Q: What bond length has been measured for Ni24.75Co24.75Fe24.75Cr24.75Pd1 (Fm-3m, fcc, average nearest atomic pair distance, first-shell fit)?
A: 2.53 Å.

Q: What bond length has been measured for CuZn2(AsO4)2 (stranskiite, shorter of two Cu-O distances, for Cu-O)?
A: 1.89 Å.

Q: What bond length has been measured for K8Nb7P7O39 (P-1, shortest at Nb2 site, average structure of modulated phase, for Nb-O, 293 K)?
A: 1.728 Å.

Q: What bond length has been measured for LiCu2Sn (P63/mmc, powder, ReB3-type superstructure, for Li-Cu)?
A: 2.56 Å.

Task: give the experimental result for Yb2SiO5 (mean over SiO4 tetrahedra, for Si-O).
Answer: bond length 1.626 Å

Task: give the experimental result for SiO2 (high quartz (hexagonal, called α in source), high-temperature form, for Si-O).
Answer: bond length 1.62 Å

Q: What bond length has been measured for BN (h-BN, for B-N)?
A: 1.44 Å.

Task: give the experimental result for NH4HSO4 (S-O(7), one of two independent tetrahedra, for S-O).
Answer: bond length 1.58 Å

Q: What bond length has been measured for MgO (Fm-3m, rock-salt, for Mg-O)?
A: 2.108 Å.

Task: give the experimental result for NSSbF6 (Pbca, for N-S, 293 K).
Answer: bond length 1.42 Å